formula, source, elastic constant C12 [GPa]
"As (R-3m, α-As)", experimental, 19.7
Cu0.9002Al0.0998, experimental, 117.7